Laboratory data

Task: give the experimental result for Na4BaTi2B2Si10O30 (leucosphenite).
Answer: monoclinic angle β 93.35 °

Q: What monoclinic angle β has been measured for Ba(NH2)2?
A: 123.5 °.

Q: What monoclinic angle β has been measured for Mn5(PO3OH)2(PO4)2(H2O)4 (huréaulite)?
A: 96.68 °.

Task: give the experimental result for AgPb3MnSb5S12 (uchucchacuaite, monoclinic, first sample).
Answer: monoclinic angle β 90.059 °